Values from experiment

- U (β, high-temperature phase): unit cell (lab-measured) a = 10.759 Å, c = 5.654 Å
- (NH4)2BaFe(NO2)6 (cubic): unit cell (lab-measured) a = 10.5 Å
- Bi2Sr2Ca2Cu3O10 (O10+delta): unit cell (lab-measured) a = 5.39 Å, b = 5.39 Å, c = 37.1 Å
- SiC (hexagonal, long-period hexagonal polytype, not 2H wurtzite): unit cell (lab-measured) a = 3.081 Å, c = 15.1 Å
- Nb3Au (Pm-3n, A15): unit cell (lab-measured) a = 5.202 Å
- Ni11Re12B6 (Fm-3m, Cr23C6 type (tau)): unit cell (lab-measured) a = 11.25 Å
- Ag2O: unit cell (lab-measured) a = 4.7 Å
- Na3MnTi(PO4)3 (R-3c, rhombohedral): unit cell (lab-measured) a = 8.825 Å, c = 21.708 Å
- PbSr2CaCu2O7 (film, Pb-1212, epitaxial film on LaAlO3 or NdGaO3, oxygen content not determined): unit cell (lab-measured) c = 12.03 Å
- RbCd13 (Fm-3c, NaZn13 type): unit cell (lab-measured) a = 13.91 Å
- Zn3(VO4)2: unit cell (lab-measured) a = 6.088 Å, b = 11.489 Å, c = 8.28 Å
- TiNi3 (P63/mmc, DO24): unit cell (lab-measured) a = 5.09 Å, c = 8.29 Å
- P4O3S6 (monoclinic): unit cell (lab-measured) a = 6.596 Å, b = 12.289 Å, c = 7.173 Å
- CuCrO2 (mcconnellite): unit cell (lab-measured) a = 2.948 Å, c = 17.033 Å
- Pr2Co14BH3.5 (P42/mnm, tetragonal, 298 K): unit cell (lab-measured) a = 8.72 Å, c = 11.94 Å
- LiNa2AlH6 (Fm-3m, cubic perovskite): unit cell (lab-measured) a = 7.385 Å
- CaBe2(PO4)2 (hurlbutite): unit cell (lab-measured) a = 8.29 Å, b = 8.8 Å, c = 7.81 Å
- TlCuF3 (powder, tetragonal distorted perovskite, smaller tetragonal cell, 298 K): unit cell (lab-measured) a = 4.3 Å, c = 3.93 Å
- VOCl (78 K): unit cell (lab-measured) a = 3.766 Å, b = 7.9 Å, c = 3.289 Å
- Mn5(AsO4)2(OH)4 (arsenoclasite): unit cell (lab-measured) a = 18.29 Å, b = 5.75 Å, c = 9.31 Å
- Pb2Ca7Si6O14(OH)10(SO4)2 (roeblingite): unit cell (lab-measured) a = 13.27 Å, c = 13.09 Å
- PrPt3 (Pm-3m, ordered Cu3Au type): unit cell (lab-measured) a = 4.066 Å
- In2Te3 (F-43m, B3): unit cell (lab-measured) a = 6.135 Å
- TaSe2 (P63/mmc, 2H): unit cell (lab-measured) a = 3.434 Å, c = 12.692 Å
- InFeZn7O10 (R-3m, (1,7)-type): unit cell (lab-measured) a = 3.279 Å, c = 72.85 Å
- Li0.90CoO2 (R-3m): unit cell (lab-measured) a = 2.815 Å, c = 14.048 Å
- La2Si2AlO4N3 (melilite): unit cell (lab-measured) a = 7.835 Å, c = 5.12 Å
- PbSe (film, tangential, 189 nm epitaxial layer on KCl(100), 0.05% strain): unit cell (lab-measured) a = 6.129 Å
- (NH4)3Cr(OH)6Mo6O18(H2O)7 (triclinic): unit cell (lab-measured) a = 12.1 Å, b = 12.1 Å, c = 10.7 Å
- NaSr4(BN2)3 (cubic): unit cell (lab-measured) a = 7.568 Å
- HgSO4: unit cell (lab-measured) a = 4.817 Å, b = 6.577 Å, c = 4.783 Å
- Co7W6 (R-3m, D8_5 type): unit cell (lab-measured) a = 4.74 Å, c = 25.63 Å